Reported measurements

By experiment, one obtains for Al2O3 (ceramic, corundum) a Young's modulus of 375 GPa. Measurements on W (bcc, along [110]) yield a Young's modulus of 389 GPa.